compound & method & linear thermal expansion coefficient [10⁻⁶/K] \\
\hline
YPO4 (I41/amd, xenotime) & experiment & 5.4 \\
Al4Cu9 (body-centred cubic) & experiment & 17.6 \\
Sb (along c, 293 to 573 K) & experiment & 19.54 \\
FeS2 (cubic, 298 K) & experiment & 8.78 \\